composition	melting point (measured) [°C]
Na2B4O7 (α, congruent)	742
H2 (solid, at 0.1 MPa)	-259
Cs3SO4F	798
Gd	1310